Values from experiment

formula, source, density [g/cm³]
"ZnCO3 (smithsonite, listed as specific gravity)", experimental, 4.4